Reported measurements

[measured] GaSb (approximate value): band gap = 0.7 eV
[measured] GaN (F-43m, zincblende, Varshni fit extrapolated to 0 K, 0 K): band gap = 3.2 eV
[measured] EuS (Fm-3m, NaCl type, approximate): band gap = 1.5 eV
[measured] Ne (Fm-3m, fcc): band gap = 21.7 eV